{"formula": "ThS2 (orthorhombic)", "source": "experimental", "melting point [°C]": 1905}
{"formula": "Sb2S3", "source": "experimental", "melting point [°C]": 560}
{"formula": "LiNO3(H2O)3", "source": "experimental", "melting point [°C]": 30.1}
{"formula": "CaMgSi2O6 (incongruent, approximate, at 1 bar)", "source": "experimental", "melting point [°C]": 1390}
{"formula": "K3LaCl6", "source": "experimental", "melting point [°C]": 625}
{"formula": "CdGd2Te4 (I-43d, Th3P4 type, incongruent)", "source": "experimental", "melting point [°C]": 977}
{"formula": "KI", "source": "experimental", "melting point [°C]": 698}
{"formula": "SrB6O10 (incongruent)", "source": "experimental", "melting point [°C]": 920}
{"formula": "Li2SiO3", "source": "experimental", "melting point [°C]": 1177}
{"formula": "Ba3(YF6)2", "source": "experimental", "melting point [°C]": 1020}
{"formula": "Fe3Re2", "source": "experimental", "melting point [°C]": 1521}
{"formula": "K3PO4(H2O)7 (congruent)", "source": "experimental", "melting point [°C]": 45}
{"formula": "SmBa2Cu3O7 (incongruent (peritectic))", "source": "experimental", "melting point [°C]": 1054}
{"formula": "AlN (P63mc, wurtzite, under 100-500 atm of nitrogen)", "source": "experimental", "melting point [°C]": 2750}
{"formula": "HSO3Cl", "source": "experimental", "melting point [°C]": -80}
{"formula": "Ag2S", "source": "experimental", "melting point [°C]": 836}
{"formula": "Al (commercial-purity Al 99.5%)", "source": "experimental", "melting point [°C]": 658}
{"formula": "SnSe (Pnma)", "source": "experimental", "melting point [°C]": 861}
{"formula": "YVO4 (congruent)", "source": "experimental", "melting point [°C]": 1840}
{"formula": "RbAl(SO4)2(H2O)12 (alum, hydrate melting, also its transition point)", "source": "experimental", "melting point [°C]": 109}
{"formula": "BaCuO2 (approximate)", "source": "experimental", "melting point [°C]": 1000}
{"formula": "BaB2O4 (R-3c, α, congruent)", "source": "experimental", "melting point [°C]": 1095}
{"formula": "PtPb (incongruent)", "source": "experimental", "melting point [°C]": 795}
{"formula": "BaBr2 (melts with decomposition)", "source": "experimental", "melting point [°C]": 857}